Laboratory data

Researchers measured Be3B2O6 and found that its melting point is 1495 °C.

Researchers measured ZnS and found that its melting point is 1722 °C.

When LiCl (Fm-3m, NaCl type) is measured, the melting point is 614 °C.

Researchers measured Lu2O3 (Ia-3, cubic) and found that its melting point is 2490 °C.

When LiAlSi2O6 (natural spodumene) is measured, the melting point is 1420 °C.

When PbTe (cubic) is measured, the melting point is 924 °C.

Researchers measured TlBr and found that its melting point is 463 °C.

Researchers measured UPt3 (P63/mmc, hexagonal, Mg3Cd type, congruent, approximate value) and found that its melting point is 1700 °C.

Researchers measured NiBr2 (CdI2 type) and found that its melting point is 963 °C.

Researchers measured LaTl3 and found that its melting point is 1096 °C.

Researchers measured B4H10 and found that its melting point is -119.8 °C.

Researchers measured PbBr2 and found that its melting point is 370 °C.

Researchers measured P (white phosphorus) and found that its melting point is 44.2 °C.

Researchers measured TaI5 (hexagonal) and found that its melting point is 496 °C.

Researchers measured GaP and found that its melting point is 1467 °C.

Researchers measured MgF2 (sellaite) and found that its melting point is 1263 °C.

When ErCl3(H2O)6 is measured, the melting point is 164 °C.

When Pb4FeSb6S14 (jamesonite, incongruent) is measured, the melting point is 609 °C.

Researchers measured DyCl3 and found that its melting point is 640 °C.

When NaNO3 is measured, the melting point is 310.5 °C.

Researchers measured ThC2 (monoclinic) and found that its melting point is 2655 °C.

When Pd0.6Ag0.4 is measured, the melting point is 1330 °C.

When UN (Fm-3m, rock salt) is measured, the melting point is 2900 °C.

Researchers measured Mo (polycrystal, wire) and found that its melting point is 2610 °C.

Researchers measured NaCl and found that its melting point is 805 °C.

When Fe(NO3)3(H2O)9 is measured, the melting point is 50 °C.

When TaN is measured, the melting point is 3067 °C.

Researchers measured Pb2CdWO6 (perovskite, approximate) and found that its melting point is 860 °C.

Researchers measured VCl4 and found that its melting point is -25.7 °C.

Researchers measured Ag8GeTe6 (incongruent, peritectic decomposition) and found that its melting point is 645 °C.

When ThS2 (Pnma, PbCl2 type) is measured, the melting point is 1917 °C.

Researchers measured Au0.687Ag0.313 and found that its melting point is 1036 °C.